{"formula": "C60 (fullerene solid, pi plasmon only)", "source": "experimental", "bulk plasmon energy [eV]": 6.3}
{"formula": "LiCl (Fm-3m, NaCl structure)", "source": "experimental", "bulk plasmon energy [eV]": 16.1}
{"formula": "Ti (film)", "source": "experimental", "bulk plasmon energy [eV]": 15.9}
{"formula": "Sn (film, α, approximate peak position, 0.8 eV resolution)", "source": "experimental", "bulk plasmon energy [eV]": 14}
{"formula": "Be (plasma radiation peak under electron bombardment, not energy loss)", "source": "experimental", "bulk plasmon energy [eV]": 18.1}
{"formula": "Na", "source": "experimental", "bulk plasmon energy [eV]": 5.7}
{"formula": "Te", "source": "experimental", "bulk plasmon energy [eV]": 17.7}
{"formula": "K", "source": "experimental", "bulk plasmon energy [eV]": 4.05}
{"formula": "Mg", "source": "experimental", "bulk plasmon energy [eV]": 10.35}
{"formula": "Be (averaged over plasmon momenta, slightly above long-wavelength limit)", "source": "experimental", "bulk plasmon energy [eV]": 19}
{"formula": "C (graphite, loss maximum after inelastic background subtraction)", "source": "experimental", "bulk plasmon energy [eV]": 25}
{"formula": "Si", "source": "experimental", "bulk plasmon energy [eV]": 16.9}
{"formula": "GaAs (crystalline)", "source": "experimental", "bulk plasmon energy [eV]": 15.8}
{"formula": "Bi", "source": "experimental", "bulk plasmon energy [eV]": 14.4}
{"formula": "CeCuAs2 (P4/nmm, ZrCuSi2 type, loss feature of Cu 2p, approximate, 45 K)", "source": "experimental", "bulk plasmon energy [eV]": 15.8}
{"formula": "Al2O3 (approximate, oxidised aluminium overlayer)", "source": "experimental", "bulk plasmon energy [eV]": 24}